Values from experiment

## PbSe (direct gap, spontaneous emission peak shift, 77 K)
Experimental results
pressure slope of the gap: -92 meV/GPa

## InP (F-43m, zincblende, direct gap, up to 10 kbar, 300 K)
Experimental results
pressure slope of the gap: 80 meV/GPa

## PbTe (Fm-3m, halite)
Experimental results
pressure slope of the gap: -70 meV/GPa

## HgTe (signed Gamma6-Gamma8 gap E0, inverted (negative))
Experimental results
pressure slope of the gap: 120 meV/GPa

## HgTe (F-43m, zincblende, s-p gap of inverted band structure, uncertainty ±5, 300 K)
Experimental results
pressure slope of the gap: 100 meV/GPa

## GaAs (direct, zone-centre minimum)
Experimental results
pressure slope of the gap: 125 meV/GPa

## GaSb (F-43m, zincblende)
Experimental results
pressure slope of the gap: 145 meV/GPa

## GaAs (direct gap, hydrostatic coefficient from [110] stress, piezoelectroreflectance)
Experimental results
pressure slope of the gap: 115 meV/GPa

## As2Se3 (optical gap, hydrostatic, 298 K)
Experimental results
pressure slope of the gap: -140 meV/GPa

## GaAs (direct gap)
Experimental results
pressure slope of the gap: 107 meV/GPa

## C (Fd-3m, diamond, indirect gap, synthetic type IIa, approximate, corrected for phonon shift, optical absorption)
Experimental results
pressure slope of the gap: 6 meV/GPa

## RbI (Fm-3m, NaCl structure, from shift of lowest exciton absorption peak, up to 3 kbar, UV absorption under pressure)
Experimental results
pressure slope of the gap: 197 meV/GPa

## Ge (Fd-3m, diamond, 290 K)
Experimental results
pressure slope of the gap: 50 meV/GPa

## GaSb (F-43m, zincblende, direct gap, linear coefficient)
Experimental results
pressure slope of the gap: 148 meV/GPa

## ZnS (F-43m, zinc-blende, direct gap, linear coefficient of quadratic fit, optical absorption, 298 K)
Experimental results
pressure slope of the gap: 64 meV/GPa

## InSb (F-43m, zincblende, 300 K)
Experimental results
pressure slope of the gap: 160 meV/GPa